With a band gap of 1.86 eV, ZnLa₂Se₄ is a semiconductor. ZnAg has no band gap: it is a metal.